CsCdCeSe3
Energy gap: 2.4 eV

CuRh2Se4
Energy gap: 0 eV

antimony selenoiodide
Energy gap: 1.7 eV

zinc indium selenide
Energy gap: 1.82 eV